Task: give the experimental result for Pb2NiWO6 (perovskite).
Answer: Néel temperature 56 K